Experimental results

- CoS2 (298 K): formation enthalpy (measured) -153.13 kJ/mol
- Cu4As2Se5 (298 K): formation enthalpy (measured) -227.9 kJ/mol
- (As2O5)3(H2O)5 (298 K): formation enthalpy (measured) -4248.4 kJ/mol
- Ca3Al2O6 (298 K): formation enthalpy (measured) -3556.4 kJ/mol
- UN1.606 (α, 298 K): formation enthalpy (measured) -381.4 kJ/mol
- NH4Cl (solid, 298 K): formation enthalpy (measured) -315.43 kJ/mol
- SnCl2(H2O)2 (298 K): formation enthalpy (measured) -921 kJ/mol
- Al2O3 (α): formation enthalpy (measured) -1675.7 kJ/mol
- HBO2 (III, orthorhombic, alternative value, 298 K): formation enthalpy (measured) -790.86 kJ/mol
- WO2 (monoclinic): formation enthalpy (measured) -590 kJ/mol
- Ni(OH)3 (precipitated, 298 K): formation enthalpy (measured) -669 kJ/mol
- MgO (Fm-3m, periclase, coarse crystals, 298.15 K): formation enthalpy (measured) -601.7 kJ/mol
- Ca3Fe2(SiO4)3 (andradite, 298 K): formation enthalpy (measured) -5761.6 kJ/mol
- Ga2O3 (monoclinic, 298 K): formation enthalpy (measured) -1089.1 kJ/mol
- P (red phosphorus, relative to white phosphorus, 298.15 K): formation enthalpy (measured) -17.6 kJ/mol
- Sr3N2 (298 K): formation enthalpy (measured) -391 kJ/mol